compound, source, formation enthalpy [kJ/mol]
CuCN (298 K), experimental, 96.2
"Zn(HSeO3)2(H2O)2 (approximate, derived from dissolution enthalpy, 298 K)", experimental, -1775.3
As2O4 (298 K), experimental, -800.1
"Sb2Se3 (derived from enthalpy of mixing at 935 K, 298.15 K)", experimental, -133
"MgSO4 (Cmcm, 298 K)", experimental, -1284.9
Hg2(NO3)2(H2O)2, experimental, -868
Sr3N2 (298 K), experimental, -382.4
LuCl3, experimental, -925.9
CaTiO3 (monoclinic), experimental, -1662
"SiC (α, 298 K)", experimental, -62.8
ZnSeO3(H2O) (298 K), experimental, -931.01
"Al2SiO5 (andalusite, 298.15 K)", experimental, -2587.5
BiF3 (298 K), experimental, -900
CuO (298 K), experimental, -165.3
"Ce2O3 (La2O3 type, 298 K)", experimental, -1820
"UO3 (powder, δ, 298.15 K)", experimental, -1213.7
Yb2O3 (298 K), experimental, -1815.3
KNO3 (298 K), experimental, -493
"PbS (Fm-3m, NaCl type, 298 K)", experimental, -94.1
MnO2 (298 K), experimental, -519.7
"CuSe (α, 298 K)", experimental, -39.5
Re3As7 (298.15 K), experimental, -95.395
"Sb2O3 (orthorhombic, 298 K)", experimental, -705
ZnGeP2, experimental, -96.7
Na2S (298 K), experimental, -373.2
MoCl3 (298 K), experimental, -393.1
"CaAl2Si2O8 (anorthite, 298 K)", experimental, -4227.8
"Mg3Al10SiO20 (sapphirine, 298 K)", experimental, -11106
Be3(AsO4)2 (298.15 K), experimental, -2738.1
"CaMg3(CO3)4 (huntite, 298.15 K)", experimental, -4529.6
SmI3 (298 K), experimental, -648
Mn5Si3 (298 K), experimental, -231